Measured properties

| composition | transition pressure [GPa], lab-measured |
|---|---|
| NaClO3 (I, to phase II, 443 K) | 1.2749 |